Values from experiment

| compound | density [g/cm³], lab-measured |
|---|---|
| ZnSiF6(H2O)6 (R-3, trigonal, I6_1 type) | 2.15 |
| NaAlSi2O6 (jadeite) | 3.31 |
| K2PtBr4(H2O)2 (orthorhombic, 298 K) | 3.747 |
| CrO3 | 2.8 |
| NaNH4SO4(H2O)2 (P212121, lecontite, phase I, 298 K) | 1.745 |
| InCl (β (yellow, cubic)) | 4.24 |
| NaCl | 2.18 |
| Mn5Si3 (hexagonal) | 6.02 |
| CaCO3 (298 K) | 2.711 |
| SiC (moissanite, given as specific gravity) | 3.22 |
| KClO3 (290 K) | 2.34 |
| Zn3B4O9 (amorphous, amorphous powder) | 3.64 |